Another example is Cs2Cd3Te4, with a band gap of about 2.45 eV.

CsF (E_g = 9.9 eV) is an insulator.